Values from experiment

composition	melting point (experimental) [°C]
LaCu (incongruent)	551
Re2O7	301.5
HI	-53
Y5S7	1521
YPO4	1950
TaC	3909
K3GaF6 (γ)	1002
ZrC (fcc)	3420
Cu2SnTe3 (incongruent)	407
Tl2CO3	273
NiAs	967
Bi (trigonal)	271.4
ReOCl4	34
FeZn13 (ζ, incongruent)	530
Pb (approximate value)	327
Cu (liquidus, 99.9% commercial-purity copper)	1083